{"formula": "SiO2 (alpha-quartz, isotropic average from single crystal, 298 K)", "source": "experimental", "shear modulus [GPa]": 44.4}
{"formula": "Au (hard)", "source": "experimental", "shear modulus [GPa]": 28}